compound & method & thermal conductivity [W/(m K)] \\
\hline
Pb0.999In0.001Te0.999I0.001 (polycrystal, 7.6e+18 carriers per cm³, total, n-type, spark plasma sintered, 300 K) & experiment & 2.5 \\
Zn (P63/mmc, polycrystal, hcp, 500 K) & experiment & 110 \\
Sn (commercially pure, 293 K) & experiment & 73 \\
MgO (ceramic, sintered, 1273 K) & experiment & 7.1 \\
Ga (along b, 273 K) & experiment & 85 \\
MgO (ceramic, periclase, 373 K) & experiment & 37.68 \\
Mg2Al4Si5O18 (ceramic, cordierite, 300 to 600 K) & experiment & 1.5 \\
Ag (373 to 393 K) & experiment & 418 \\